Values from experiment

formula & method & volume thermal expansion coefficient [10⁻⁶/K] \\
\hline
LiF (mean over range printed as 0-79 C) & experiment & 92 \\
Al2O3 (R-3c, corundum, assessed fit to data, 1000 K) & experiment & 30.82 \\
Na (Im-3m, bcc, 273 to 323 K) & experiment & 216.3 \\
Mg2SiO4 (Fd-3m, spinel, in vacuum, from Grüneisen-theory fit to measured V/V0, 689 K) & experiment & 23.5 \\
Al & experiment & 76.5 \\
Sn (tetragonal, approximate, 497 K) & experiment & 84 \\
Au (298 K) & experiment & 43 \\
LiBr & experiment & 150 \\
Ca3Mg(SiO4)2 (merwinite, mean up to 800 C) & experiment & 42 \\
POCl3 (90 to 194 K) & experiment & 190 \\
Ni2SiO4 (olivine, 300 K) & experiment & 27.3 \\
GeO2 (α-quartz, mean up to 400 C) & experiment & 30 \\